[experimental] Li2SO4(H2O) (monoclinic, point group 2): piezoelectric coefficient d14 = 0.7 pC/N
[experimental] GaSb: piezoelectric coefficient d14 = 2.9 pC/N
[experimental] La3Ga5GeO14: piezoelectric coefficient d14 = -5.5 pC/N
[experimental] SiO2 (quartz, sign positive for left-handed, negative for right-handed): piezoelectric coefficient d14 = 0.73 pC/N
[experimental] K2S2O6: piezoelectric coefficient d14 = 2 pC/N
[experimental] Li2SO4(H2O) (monoclinic, 298 K): piezoelectric coefficient d14 = 4.7 pC/N
[experimental] NaClO3 (423 K): piezoelectric coefficient d14 = 3.8 pC/N
[experimental] AlPO4 (berlinite): piezoelectric coefficient d14 = 1.6 pC/N